Si (donor, ground state 1s(A1), for P, 10 K) by measurement -> defect level below the conduction band 45.58 meV
CuInSe2 (donor, Cd-implanted crystals, for Se vacancy) by measurement -> defect level below the conduction band 65 meV
AlSb (donor, ground state, measured transition plus calculated 2p± binding energy, for Se) by measurement -> defect level below the conduction band 146.5 meV
Si (donor, substitutional, at liquid-helium temperature, for Sb) by measurement -> defect level below the conduction band 42.5 meV
GaAs (film, EL2 electron trap, apparent activation energy, T^2 corrected, for arsenic antisite complex) by measurement -> defect level below the conduction band 825 meV
CdTe (donor, Cd site, extrapolated from excited-state series, for In) by measurement -> defect level below the conduction band 14.15 meV
SiC (P63mc, film, 4H, donor, cubic C site, total N 3e15 cm-3, for N) by measurement -> defect level below the conduction band 102 meV
CdTe (donor, for In) by measurement -> defect level below the conduction band 14 meV
GaN (donor, for O) by measurement -> defect level below the conduction band 33.5 meV
GaP (F-43m, zincblende, donor, P site, for S) by measurement -> defect level below the conduction band 104.1 meV
Si (donor, neutral, substitutional, 1s(A1) ground state, for Bi, 10 K) by measurement -> defect level below the conduction band 71 meV
CdTe (zincblende, donor, Cd site, 1s ground state, for In) by measurement -> defect level below the conduction band 14 meV
GaAs (shallow donor, 1S-2P energy plus calculated 2P binding energy, for Ge, 4.2 K) by measurement -> defect level below the conduction band 5.882 meV
Si (double donor, second donor level (+/++), for S) by measurement -> defect level below the conduction band 613 meV
GaAs (donor, on Ga site, for Ge) by measurement -> defect level below the conduction band 6 meV
GaN (film, deep level, p-type Mg-doped, for Mg_Ga-V_N complex, 5 K) by measurement -> defect level below the conduction band 600 meV
Si (donor (0/+), dilute SiGe with about 1% Ge, emission activation energy extrapolated to zero field, for bond-centred H next to substitutional Ge) by measurement -> defect level below the conduction band 158 meV
C (diamond, donor, from line groups near 4.8 or 4.9 eV, B acceptor taken as 370 meV, for P) by measurement -> defect level below the conduction band 600 meV
CdTe (film, donor, ionization energy, for In, 1.6 K) by measurement -> defect level below the conduction band 14.8 meV
GaN (donor, V site, low concentration limit, for O) by measurement -> defect level below the conduction band 39 meV
Ge (shallow donor, for As) by measurement -> defect level below the conduction band 14.17 meV
GaP (isoelectronic trap, electron binding energy, ground state, for N-N pair, NN3 (211)) by measurement -> defect level below the conduction band 41 meV
Si (double donor, +/2+, for thermal donor A) by measurement -> defect level below the conduction band 156.3 meV
Si (donor, for Ti) by measurement -> defect level below the conduction band 300 meV